Reported measurements

| compound | refractive index, measured |
|---|---|
| MgSO4(H2O)7 (orthorhombic, single value listed) | 1.433 |
| Si3N4 (amorphous, film, 59.8 nm film in double-layer coating) | 2 |
| S (at 589 nm, biaxial crystal, least principal value) | 1.95 |
| SrSiO3 (at 589 nm, in the basal plane) | 1.599 |
| CdTe (film, IR) | 2.6 |
| CaF2 (visible) | 1.427 |
| KNbO3 (at 1064.2 nm, middle principal value) | 2.22 |
| NaF (at 2000 nm, cubic) | 1.3179 |
| VF3 (at 589 nm, in the basal plane) | 1.536 |
| Na3Fe(SO4)3(H2O)3 (at 589 nm, ferronatrite) | 1.559 |
| NaNO2 (at 1064 nm, orthorhombic, middle principal value) | 1.4029 |
| Na2Fe2Al(PO4)3 (at 589 nm, wyllieite) | 1.691 |
| Fe2(PO4)(OH) (P21/c, at 589 nm, wolfeite, natural crystal, minor Mn, least principal value) | 1.741 |
| CaCO3 (R-3c, at 589 nm, calcite, along c) | 1.487 |
| KClO3 (at 589 nm, least principal value) | 1.4099 |
| KH2PO4 (tetragonal (-42m), along c) | 1.467 |